Measured properties

InSb (F-43m, zinc blende, to white tin structure) | measured | transition pressure 25 kbar
ZnS (F-43m, zincblende, to metallic high-pressure phase) | measured | transition pressure 150 kbar
CaCO3 (calcite, to monoclinic CaCO3(II)) | measured | transition pressure 15 kbar
SmS (semiconductor to metallic gold-like phase) | measured | transition pressure 7 kbar
SiO2 (quartz, to coesite, solid pressure medium, 773 K) | measured | transition pressure 25.1 kbar
NaCl (approximate) | measured | transition pressure 300 kbar
Ce (Fm-3m, γ (fcc), to isostructural fcc α phase, 298 K) | measured | transition pressure 7 kbar
CeP (Fm-3m, B1, to B1 with delocalized f electrons, isostructural) | measured | transition pressure 55 kbar
SiO2 (P3221, α-quartz, to stishovite) | measured | transition pressure 85 kbar
H2O (ice I, to ice II, 238 K) | measured | transition pressure 2.13 kbar
SmS (Fm-3m, NaCl structure, divalent Sm, first order, to collapsed metallic phase with higher Sm valence) | measured | transition pressure 6.5 kbar
I (base-centered orthorhombic (molecular), insulator-metal transition within the molecular phase, no structural change) | measured | transition pressure 180 kbar
Fe2SiO4 (Pnma, olivine, to spinel) | measured | transition pressure 38 kbar
P (red, to black phosphorus, static, without shear, 298 K) | measured | transition pressure 85 kbar
TeO2 (P41212, paratellurite, to orthorhombic P212121, second-order, approximate value, 295 K) | measured | transition pressure 9 kbar
SiO2 (quartz, to coesite, 973 K) | measured | transition pressure 27.3 kbar